Laboratory data

Q: What Debye temperature has been measured for Hf (calorimetric, 0 K)?
A: 256 K.

Task: give the experimental result for PbTe (approximate).
Answer: Debye temperature 150 K

Task: give the experimental result for TlCl (Pm-3m, CsCl type, 293 K).
Answer: Debye temperature 139 K

Q: What Debye temperature has been measured for Hg (solid, at T about half the Debye temperature, calorimetric)?
A: 100 K.

Task: give the experimental result for Zn (P63/mmc, hcp, calorimetric, 0 K).
Answer: Debye temperature 316 K

Q: What Debye temperature has been measured for Al2O3 (R-3c, α-Al2O3 (trigonal), from Hill average moduli, elastic, 300 K)?
A: 1025.7 K.

Task: give the experimental result for Ag (fit to entire heat capacity curve, calorimetric).
Answer: Debye temperature 215 K

Task: give the experimental result for Mg2Pb.
Answer: Debye temperature 274 K

Q: What Debye temperature has been measured for Mn2SiO4 (Pnma, olivine, Hill average of single-crystal constants, elastic, 298 K)?
A: 535.2 K.

Q: What Debye temperature has been measured for Cu (limit T to 0 K, calorimetric)?
A: 347 K.

Q: What Debye temperature has been measured for Cs (Im-3m, bcc)?
A: 39.2 K.

Task: give the experimental result for KBr (from low-temperature elastic constants, elastic).
Answer: Debye temperature 172 K

Q: What Debye temperature has been measured for FeS2 (Debye fit near T = 0.3 theta, calorimetric)?
A: 630 K.

Q: What Debye temperature has been measured for Dy (Debye fit near T/theta = 0.3, calorimetric)?
A: 210 K.

Task: give the experimental result for Li (Debye fit near T/theta = 0.3, calorimetric).
Answer: Debye temperature 420 K

Task: give the experimental result for KCl (Debye fit to specific heat data, calorimetric).
Answer: Debye temperature 230 K

Task: give the experimental result for CsI.
Answer: Debye temperature 127 K

Task: give the experimental result for Sn (tetragonal, from heat capacity near T = half theta, calorimetric).
Answer: Debye temperature 140 K

Q: What Debye temperature has been measured for FeO (elastic, 298 K)?
A: 493 K.

Q: What Debye temperature has been measured for RbBr (from heat capacity at T near half theta, calorimetric)?
A: 130 K.

Task: give the experimental result for Co (average over temperature range of specific-heat data, calorimetric).
Answer: Debye temperature 445 K

Task: give the experimental result for Pt (from low-temperature heat capacity, calorimetric).
Answer: Debye temperature 240 K

Q: What Debye temperature has been measured for Ag?
A: 212 K.

Task: give the experimental result for Au (limit T to 0 K, calorimetric).
Answer: Debye temperature 162 K

Q: What Debye temperature has been measured for Ba8Ni3Ge43 (clathrate, calorimetric)?
A: 275.8 K.

Task: give the experimental result for Te2Br (low-temperature limit, from 1.5 to 5 K, calorimetric).
Answer: Debye temperature 135 K

Q: What Debye temperature has been measured for WC (calorimetric)?
A: 493 K.

Task: give the experimental result for Pd (limit T to 0 K, calorimetric).
Answer: Debye temperature 271 K

Q: What Debye temperature has been measured for V3Ga0.1Sn0.9 (Pm-3n, beta-W, Sn site, from high-temperature recoil-free fraction slope)?
A: 266 K.

Q: What Debye temperature has been measured for Ca0.75Fe4Sb12 (Im-3, polycrystal, skutterudite, 99% dense, elastic, 298 K)?
A: 300 K.

Q: What Debye temperature has been measured for S (Fddd, α)?
A: 250 K.

Q: What Debye temperature has been measured for SiO2 (cristobalite, low-temperature limit)?
A: 475 K.